Researchers measured Eu3SiO5 (at 589 nm, along c) and found that its refractive index is 1.855.
Researchers measured SiO2 (amorphous, at 434 nm) and found that its refractive index is 1.4668.
When Sb2O3 (Fd-3m, senarmontite, red light) is measured, the refractive index is 2.073.
Researchers measured K2Pt(NO2)2I2(H2O)2 (at 589 nm, in the basal plane) and found that its refractive index is 1.6527.